Task: give the experimental result for Na2K4Te2O8(OH)2(H2O)14.
Answer: unit cell a = 8.06 Å, b = 7.05 Å, c = 21.4 Å

Task: give the experimental result for BaK2Nb5O14F (tetragonal bronze).
Answer: unit cell a = 12.57 Å, c = 4.01 Å

Task: give the experimental result for DyMn0.5Fe0.5O3 (powder, orthorhombic perovskite).
Answer: unit cell a = 5.62 Å, b = 7.54 Å, c = 5.3 Å

Task: give the experimental result for CuIn0.26Ga0.74Se2 (I-42d, chalcopyrite).
Answer: unit cell a = 5.64 Å, c = 11.12 Å

Q: What unit cell has been measured for Sn (bct, 293 K)?
A: a = 5.83 Å, c = 3.18 Å.

Q: What unit cell has been measured for WN (P-6m2, WC type)?
A: a = 2.89 Å, c = 2.83 Å.

Task: give the experimental result for K2CuFe(CN)6 (perovskite).
Answer: unit cell a = 10 Å

Q: What unit cell has been measured for S (orthorhombic S8, 298 K)?
A: a = 10.44 Å, b = 12.85 Å, c = 24.37 Å.

Q: What unit cell has been measured for Te (A8)?
A: a = 4.45 Å, c = 5.88 Å.

Q: What unit cell has been measured for Cr2P6O18(H2O)21 (P-43n, cubic)?
A: a = 19.05 Å.

Task: give the experimental result for Nd3Br(SiS4)2.
Answer: unit cell a = 15.61 Å, b = 7.66 Å, c = 10.85 Å

Task: give the experimental result for DyH3 (hexagonal, metal-sublattice pseudo-cell, H/M 2.9-3.0).
Answer: unit cell a = 3.67 Å

Task: give the experimental result for Co3O4 (Fd-3m, spinel, 301 K).
Answer: unit cell a = 8.08 Å

Task: give the experimental result for ZnS (β).
Answer: unit cell a = 5.42 Å

Q: What unit cell has been measured for Ca2Cu(UO2)(CO3)4(H2O)6 (voglite)?
A: a = 25.97 Å, b = 24.5 Å, c = 10.7 Å.

Q: What unit cell has been measured for Tl0.92Ba1.2La0.8CuO4.864 (P4/mmm, Tl1201)?
A: a = 3.85 Å, c = 9.09 Å.